{"formula": "InBi0.04Sb0.96 (film, extrapolated to 0 K, thermal gap, epilayer on GaAs, intrinsic carrier density fit, 0 K)", "source": "experimental", "band gap [eV]": 0.19}
{"formula": "InAs (approximate, bulk)", "source": "experimental", "band gap [eV]": 0.4}
{"formula": "ZnS (approximate, fundamental absorption edge)", "source": "experimental", "band gap [eV]": 3.71}
{"formula": "CuInSe2 (film, evaporated film)", "source": "experimental", "band gap [eV]": 1.04}
{"formula": "CdS (parallel polarisation)", "source": "experimental", "band gap [eV]": 2.4}
{"formula": "SiC (6H)", "source": "experimental", "band gap [eV]": 2.93}
{"formula": "TlBr (BCC, indirect, 300 K)", "source": "experimental", "band gap [eV]": 2.68}